Reported measurements

compound	refractive index (lab-measured)
SiC (at 589 nm, carborundum (uniaxial), in the basal plane)	2.6
CaFeSi2O6 (at 589 nm, hedenbergite, middle principal value)	1.7
SiO2 (at 589 nm, α-tridymite, least principal value)	1.5
Al4C3 (R-3m, at 589 nm, in the basal plane, 293 K)	2.7
Al2SiO4F2 (at 656 nm, topaz, natural crystal, greatest principal value)	1.6
Al2Si2O5(OH)4 (at 589 nm, dickite, least principal value)	1.6
Mg1.853Fe0.147SiO4 (Pnma, at 589 nm, olivine, natural crystal, Fe includes minor Mn, middle principal value)	1.7
GaAs	3.5
NaAl(SO4)2(H2O)12 (at 718 nm, alum, relative to air, 290 to 301 K)	1.4
Mg3Al2(SiO4)3 (at 589 nm, pyrope)	1.7
TmCl3(H2O)6 (at 589.3 nm, monoclinic, middle principal value)	1.6
Ca2(HPO4)(SO4)(H2O)4 (Cc, at 589 nm, ardealite, least principal value)	1.5
HfO2 (film, at 633 nm, ion-beam sputtered, substrate at 120 C, 650 V, 450 mA)	2
AgI (at 589 nm, hexagonal, in the basal plane)	2.2
Al(OH)2Cl(H2O)4 (at 589 nm, cadwaladerite, optically isotropic)	1.5
Ta (at 589 nm)	2.2